According to lab measurements, ZnO (donor, 1+ to 2+ transition, for O vacancy) has a defect level below the conduction band of 140 meV.

In the laboratory, CdTe (donor, Br on Te site, halogen-compensated semi-insulating, for Br) shows a defect level below the conduction band of 25 meV.

In the laboratory, Ge (donor, for O) shows a defect level below the conduction band of 40 meV.

In the laboratory, GaAs (zincblende, donor, As site, 1s ground state, for Se) shows a defect level below the conduction band of 5.79 meV.

According to lab measurements, Si (donor, for Bi) has a defect level below the conduction band of 70 meV.

According to lab measurements, CuInSe2 (donor, In-rich material, for In on Cu antisite) has a defect level below the conduction band of 35 meV.

According to lab measurements, GaN (donor, for Si) has a defect level below the conduction band of 30 meV.

In the laboratory, ZnSe (donor, for In) shows a defect level below the conduction band of 28.9 meV.

In the laboratory, Ge (donor, one of several oxygen levels, for O) shows a defect level below the conduction band of 17 meV.

In the laboratory, GaP (F-43m, zincblende, donor, for O) shows a defect level below the conduction band of 895.5 meV.

In the laboratory, Si (neutral substitutional donor, ground state 1s(A1), for Te) shows a defect level below the conduction band of 198.8 meV.

According to lab measurements, ZnO (donor, Zn site, for Al) has a defect level below the conduction band of 52 meV.

In the laboratory, AlN (donor, activation energy, approximate, for Si) shows a defect level below the conduction band of 200 meV.

According to lab measurements, ZnO (donor, bond-centred interstitial, for H) has a defect level below the conduction band of 53 meV.

According to lab measurements, GaN (wurtzite, donor, activation energy, approximate, for Si) has a defect level below the conduction band of 20 meV.

According to lab measurements, Si (donor (0/+), bond-centred H, electron emission activation energy, for H) has a defect level below the conduction band of 175 meV.

In the laboratory, AlSb (zinc-blende, donor, substitutional on Sb site; optical transition plus effective-mass 2P± binding energy, for S, 10 K) shows a defect level below the conduction band of 146.5 meV.

According to lab measurements, Si (donor, second Se centre (Se'), optical ionisation energy, for Se) has a defect level below the conduction band of 205 meV.

In the laboratory, CdTe (donor, Te site, extrapolated from excited-state shifts, for F) shows a defect level below the conduction band of 13.67 meV.

According to lab measurements, Ge (donor, substitutional, for P) has a defect level below the conduction band of 12 meV.

In the laboratory, GaN (film, donor, activation energy, approximate, for Si) shows a defect level below the conduction band of 33 meV.

According to lab measurements, Ge (donor, optical ionisation energy, for Li) has a defect level below the conduction band of 9.98 meV.

In the laboratory, SiC (P63mc, 6H, donor, donor density 5e16 cm-3, for N, 60 to 1000 K) shows a defect level below the conduction band of 95 meV.

According to lab measurements, AlN (P63mc, wurtzite, donor, Al site, effective-mass-like neutral state, for Si) has a defect level below the conduction band of 63.5 meV.

In the laboratory, GaP (donor, P site, for Li) shows a defect level below the conduction band of 91 meV.

According to lab measurements, SiC (P63mc, 6H, donor, one of three levels, for P) has a defect level below the conduction band of 81.8 meV.

In the laboratory, ZnO (donor, for Ga) shows a defect level below the conduction band of 54.5 meV.

In the laboratory, CdTe (donor, for In) shows a defect level below the conduction band of 14.5 meV.

According to lab measurements, GaN (film, deep level, heavily Mg-doped, for Mg_Ga-V_N complex, 5 K) has a defect level below the conduction band of 600 meV.

In the laboratory, Al0.11Ga0.89As (film, apparent thermal emission activation energy, undoped MOVPE layer, for EL2) shows a defect level below the conduction band of 830 meV.

In the laboratory, SiC (P63mc, 4H, donor, for P) shows a defect level below the conduction band of 93 meV.

According to lab measurements, ZnTe (donor, for Al) has a defect level below the conduction band of 18.5 meV.